Measured properties

As (enthalpy of formation of gaseous atoms) | measured | cohesive energy 69 kcal/mol
SrCl2 (298 K) | measured | cohesive energy 302.7 kcal/mol
Sn (sublimation enthalpy to monatomic gas, 298.15 K) | measured | cohesive energy 71.99 kcal/mol
MgB2 (derived from formation enthalpy at 298 K) | measured | cohesive energy 323.3 kcal/mol
Pr (hexagonal, atomization enthalpy at 298 K, 298 K) | measured | cohesive energy 86 kcal/mol
W (heat of atomization) | measured | cohesive energy 201.8 kcal/mol
Cd (enthalpy of atomization at 298 K, 298 K) | measured | cohesive energy 26.72 kcal/mol
In (enthalpy of atomisation at 298 K, 298 K) | measured | cohesive energy 58.24 kcal/mol